## Co (ideal, residual resistivity subtracted, 160 K)
Measured results
resistivity: 2.3 μΩ cm

## Na (residual resistivity subtracted, 150 K)
Measured results
resistivity: 2 μΩ cm

## Re (P63/mmc, hcp, 1373 K)
Measured results
resistivity: 80 μΩ cm

## Pt0.968Ni0.032 (1% Ni taken as weight percent, 293 K)
Measured results
resistivity: 13 μΩ cm

## Cu (773 K)
Measured results
resistivity: 5.3 μΩ cm

## W (291 K)
Measured results
resistivity: 5.3 μΩ cm

## NdNiO3 (film, 120 nm film on LAO, 299 K)
Measured results
resistivity: 340 μΩ cm

## Os (hcp, 273 K)
Measured results
resistivity: 8.3 μΩ cm

## VB2 (hexagonal)
Measured results
resistivity: 38 μΩ cm

## Pt0.778Cu0.222
Measured results
resistivity: 50 μΩ cm

## In (film, 400 nm evaporated film on glass)
Measured results
resistivity: 9.8 μΩ cm

## Nb0.5Ti0.5 (arc-melted, cold rolled, annealed 70 h at 1000 C, water quenched, 300 K)
Measured results
resistivity: 70 μΩ cm